Laboratory data

Task: give the experimental result for C (diamond).
Answer: linear thermal expansion coefficient 1.2 10⁻⁶/K

Q: What linear thermal expansion coefficient has been measured for RbBr (Fm-3m, NaCl structure, 298 K)?
A: 37 10⁻⁶/K.